Measured properties

As measured, CeMg2 (Fd-3m, MgCu2 type) is found to have a Curie temperature of 3.6 K.
Nd0.5Sr0.5MnO3 (perovskite, approximate; charge-orders and turns antiferromagnetic near 150 K) was studied experimentally, and its Curie temperature equals 250 K.
Ni0.949Cr0.051 was studied experimentally, and its Curie temperature equals 390 K.
ErFe0.8Ni0.2O2.8F0.2 was studied experimentally, and its Curie temperature equals 620 K.
As measured, Fe5Si3 is found to have a Curie temperature of 373 K.
As measured, NpFe2 (Fd-3m, C15 cubic Laves, approximate) is found to have a Curie temperature of 500 K.
Fe3C (Pnma, Fe3C type) was studied experimentally, and its Curie temperature equals 483 K.
As measured, PrCo4B4 is found to have a Curie temperature of 171 K.
ErRh4B4 (onset of ferromagnetism at re-entrant return to normal state) was studied experimentally, and its Curie temperature equals 0.9 K.
Fe2P0.9As0.1 (at 1 atm) was studied experimentally, and its Curie temperature equals 341 K.
As measured, Pd0.97Ni0.03 (approximate) is found to have a Curie temperature of 15 K.
As measured, Co2TiGe is found to have a Curie temperature of 380 K.
Dy (helical antiferromagnet to ferromagnet) was studied experimentally, and its Curie temperature equals 85 K.
La0.5Ca0.5MnO3 (on cooling, paramagnetic to ferromagnetic; antiferromagnetic at lower temperature) was studied experimentally, and its Curie temperature equals 220 K.
As measured, Na2Fe2F7 (weberite) is found to have a Curie temperature of 84 K.
CoS2 was studied experimentally, and its Curie temperature equals 120.5 K.
YCo12B6 (R-3m, SrNi12B6 type) was studied experimentally, and its Curie temperature equals 151 K.
As measured, Pd0.968Mn0.032 (canted ferromagnet, near-zero spontaneous magnetization) is found to have a Curie temperature of 5.5 K.
Bi1.95Mn0.05Te3 was studied experimentally, and its Curie temperature equals 11 K.
DyAlNi was studied experimentally, and its Curie temperature equals 28 K.
Gd0.42Cu0.58 (amorphous) was studied experimentally, and its Curie temperature equals 77 K.
MnBi (abrupt loss of ferromagnetism at structural transition, with thermal hysteresis) was studied experimentally, and its Curie temperature equals 633 K.
As measured, GdNi4B is found to have a Curie temperature of 35.1 K.
PrRu2Ge2 was studied experimentally, and its Curie temperature equals 18 K.